- PtSn4 (incongruent): melting point (measured) 539 °C
- SrTb2S4 (orthorhombic): melting point (measured) 1860 °C